Experimental results

formula & method & unit cell \\
\hline
AmF3 (P-3c1, powder, LaF3 type, along a) & experiment & a = 7.044 Å \\
YFe6.1Ga5.9 (I4/mmm, ThMn12 type) & experiment & a = 8.632 Å, c = 5.083 Å \\